Task: give the experimental result for Al70.4Pd21.2Mn8.4 (icosahedral quasicrystal, elastic).
Answer: Debye temperature 475 K

Task: give the experimental result for Re (determined at low temperature).
Answer: Debye temperature 416 K

Q: What Debye temperature has been measured for Zr (at T about half the Debye temperature, calorimetric)?
A: 240 K.

Q: What Debye temperature has been measured for Ba8Ga16Sn30 (I-43m, type-VIII clathrate, n-type, calorimetric)?
A: 200 K.

Task: give the experimental result for Co (mostly from low-temperature calorimetry).
Answer: Debye temperature 445 K

Task: give the experimental result for LiF (elastic, 298 K).
Answer: Debye temperature 702 K

Q: What Debye temperature has been measured for KCl (from elastic wave velocities, elastic)?
A: 227 K.

Task: give the experimental result for Ho (calorimetric, 298 K).
Answer: Debye temperature 161 K

Task: give the experimental result for In (Debye fit near T = 0.3 theta, calorimetric).
Answer: Debye temperature 140 K

Q: What Debye temperature has been measured for Y (Debye fit near T = 0.3 theta, calorimetric)?
A: 230 K.

Q: What Debye temperature has been measured for Fe (α)?
A: 464 K.

Q: What Debye temperature has been measured for Y (fit at T near theta/2, calorimetric)?
A: 230 K.

Q: What Debye temperature has been measured for Ne (Fm-3m, fcc)?
A: 76 K.

Q: What Debye temperature has been measured for TeO2 (tetragonal, low-temperature limit, from heat capacity at 0.06-0.28 K, calorimetric)?
A: 232 K.

Q: What Debye temperature has been measured for PbTe (Fm-3m, NaCl type, diffraction, 298 K)?
A: 127 K.

Task: give the experimental result for Pd (Fm-3m, fcc, calorimetric, 0 K).
Answer: Debye temperature 283 K

Q: What Debye temperature has been measured for Ba0.6K0.4BiO3 (polycrystal, cubic perovskite, low-temperature limit, from T^3 term, calorimetric)?
A: 324 K.

Task: give the experimental result for Tl (effective value at T near half the Debye temperature, calorimetric).
Answer: Debye temperature 90 K

Task: give the experimental result for Kr (solid, limit T to 0 K, calorimetric).
Answer: Debye temperature 72 K

Task: give the experimental result for Ir (low-temperature limit where available, calorimetric).
Answer: Debye temperature 420 K